| composition | Néel temperature [K], experimental |
|---|---|
| VO1.147 | 4.6 |
| DyCoSi2 (Cmcm, CeNiSi2 type) | 10.5 |
| MgV2O4 | 45 |
| CeB6 | 2.35 |
| Tb (antiferromagnetic to paramagnetic transition) | 229 |
| Cr0.9823V0.0059Mn0.0118 | 433 |
| YBa2Cu3O6 (approximate value) | 450 |
| Mn3GaN0.82 (perovskite, on cooling, first-order transition) | 416 |
| CeSb (Fm-3m, rocksalt, paramagnetic to AFP1 phase) | 16.8 |
| RbCoF3 | 101 |
| Nd (P63/mmc, double hexagonal close packed) | 19.9 |
| NdVO3 (distorted perovskite, V sublattice) | 132 |
| Ca3Fe2Ge3O12 | 11.5 |
| FeOOH (Pnma, goethite, approximate) | 400 |
| OsF5 | 6 |
| DyFe3(BO3)4 | 38 |
| FeCl2 | 23.5 |
| Mn3TeO6 (R-3, Mg3TeO6 type, approximate) | 20 |
| NiO | 550 |
| Mn3Si (Fm-3m, D0_3) | 25.8 |
| NdB6 | 7.74 |
| V2O3 (monoclinic) | 168 |
| PuSb (Fm-3m, NaCl type) | 85.3 |
| K2FeF4 | 63 |